Researchers measured TiB2 (P6/mmm, AlB2 type) and found that its thermal conductivity is 64.4 W/(m K).

Researchers measured Bi2Te2Se (total, zero Seebeck coefficient) and found that its thermal conductivity is 1.56 W/(m K).

Researchers measured Pt0.899Ir0.101 (approximate, composition from weight percent, 373 K) and found that its thermal conductivity is 31.4 W/(m K).

When TiO2 (300 K) is measured, the thermal conductivity is 4.8 W/(m K).